- WCl5: unit cell (measured) a = 17.44 Å, b = 17.71 Å, c = 6.06 Å
- Ca3FeRhO6 (R-3c, powder, 298 K): unit cell (measured) a = 9.2 Å, c = 10.79 Å
- YBa2Cu3O6.1 (polycrystal, tetragonal): unit cell (measured) a = 3.86 Å, c = 11.84 Å
- Li2CO3 (zabuyelite): unit cell (measured) c = 6.2 Å
- RbCuZnS2 (tetragonal, along a): unit cell (measured) a = 3.96 Å
- Cu3AsS4: unit cell (measured) a = 6.41 Å
- V3Cd (Pm-3n, Cr3Si type): unit cell (measured) a = 4.94 Å
- TiHf0.26 (P63/mmc, α (hcp)): unit cell (measured) a = 3.01 Å, c = 4.76 Å
- TaSi2 (hexagonal): unit cell (measured) c = 6.57 Å
- PdCu (Fm-3m, A1): unit cell (measured) a = 3.77 Å
- NbBe2 (Fd-3m, MgCu2 type): unit cell (measured) a = 6.54 Å
- YCo4B: unit cell (measured) a = 5.02 Å, c = 6.88 Å
- K6Sn2Se7 (monoclinic): unit cell (measured) a = 17.05 Å, b = 12.33 Å, c = 19.71 Å
- AuSn2 (orthorhombic): unit cell (measured) a = 6.84 Å, b = 6.99 Å, c = 11.76 Å
- NH4Cu7S4 (I-4): unit cell (measured) a = 10.25 Å, c = 3.84 Å
- Mn (α, cubic, 293 K): unit cell (measured) a = 8.91 Å
- (NO)Al11O17 (P63/mmc, β-alumina, ion-exchanged from Na β-alumina with about 25% excess soda): unit cell (measured) a = 5.6 Å, c = 22.71 Å
- V2C (α, orthorhombic): unit cell (measured) b = 5.74 Å
- NiRh2Se4 (Cr3S4 type, 298 K): unit cell (measured) c = 10.82 Å
- LaMn3V4O12 (Im-3, cubic AA'3B4O12-type perovskite): unit cell (measured) a = 7.48 Å
- Ca2P2O7(H2O)2: unit cell (measured) a = 7.38 Å, b = 8.31 Å, c = 6.7 Å
- HgSe (F-43m, zincblende): unit cell (measured) a = 6.09 Å
- ZrO2 (tetragonal): unit cell (measured) a = 5.07 Å, c = 5.16 Å
- AmAs (Fm-3m, NaCl type): unit cell (measured) a = 5.87 Å
- NiSe2 (Pa-3, pyrite): unit cell (measured) a = 5.96 Å
- PrIrGe2 (YIrGe2 type): unit cell (measured) a = 4.39 Å, b = 16.17 Å, c = 8.91 Å
- Nb88.8Ni3.7Ti6.5Co0.9 (Im-3m, bcc, phase within as-cast multiphase alloy): unit cell (measured) a = 3.31 Å
- PdSi (B31): unit cell (measured) a = 5.62 Å, b = 3.39 Å, c = 6.15 Å
- TiCo2 (P63/mmc, C36, MgNi2 type): unit cell (measured) a = 4.72 Å, c = 15.37 Å
- YBa2Cu3O7 (film, c-axis film on LaAlO3(100), approximate value): unit cell (measured) c = 11.68 Å
- Na5Al5Si19O48(H2O)12 (dachiardite): unit cell (measured) a = 18.7 Å, b = 7.5 Å, c = 10.3 Å
- Ca3Li0.25Nb1.75Ga3O12 (Ia-3d, garnet): unit cell (measured) a = 12.54 Å